{"formula": "Ho (5s, exchange-split, for Ho)", "source": "experimental", "core-level binding energy [eV]": 49.3}
{"formula": "Mo (3s, for Mo)", "source": "experimental", "core-level binding energy [eV]": 506.3}
{"formula": "Si (2p, substrate after 2 keV Ar+ etching through oxide, for Si)", "source": "experimental", "core-level binding energy [eV]": 99.3}
{"formula": "SnS (Sn 3d5/2, Sn2+, for Sn)", "source": "experimental", "core-level binding energy [eV]": 485.57}
{"formula": "Sn (M3 (3p3/2), for Sn)", "source": "experimental", "core-level binding energy [eV]": 715}
{"formula": "CdO (3p3/2, for Cd)", "source": "experimental", "core-level binding energy [eV]": 618}
{"formula": "CeO2 (film, 3d5/2, highest component of multiplet, C 1s at 284.6 eV, for Ce)", "source": "experimental", "core-level binding energy [eV]": 897.9}
{"formula": "CuI (2p3/2, for Cu)", "source": "experimental", "core-level binding energy [eV]": 933.6}
{"formula": "CdO (O 1s, sputter-cleaned, for O)", "source": "experimental", "core-level binding energy [eV]": 529.2}
{"formula": "Ir (4d5/2, for Ir)", "source": "experimental", "core-level binding energy [eV]": 295.8}
{"formula": "CuS (2p3/2, lower-energy of two S environments, for S)", "source": "experimental", "core-level binding energy [eV]": 161.3}
{"formula": "Sn (4p1/2, for Sn)", "source": "experimental", "core-level binding energy [eV]": 83.6}
{"formula": "Fe (2p3/2, metallic iron peak beneath passive layer, for Fe)", "source": "experimental", "core-level binding energy [eV]": 706}
{"formula": "Tl (5s1/2, for Tl)", "source": "experimental", "core-level binding energy [eV]": 137}
{"formula": "U (6p1/2, for U)", "source": "experimental", "core-level binding energy [eV]": 26.4}
{"formula": "Ga (3s, for Ga)", "source": "experimental", "core-level binding energy [eV]": 159.5}